Some typical values of the gap are 3.8 eV for La2Ti2O7 and 0 eV for Ti2InC.